Measurements on Y3Fe62B14 yield a Curie temperature of 521 K.